composition	superconducting temperature (measured) [K]
CePt3Si (bulk)	0.46
Tl0.5Pb0.5Sr2Y0.25Ca0.75Cu2O7 (polycrystal)	95
YBa2(Cu0.98Zn0.02)3O7	69
NbTi (maximum value, nominal alloy composition)	10
Pd3P	0.75
HgBa2Ca6Cu7O16 (optimally doped)	80
YBa2Cu3O7 (onset, magnetic susceptibility)	91
Ti0.696Nb0.254Mo0.05 (polycrystal, bcc, cold-worked 99.9%)	7.4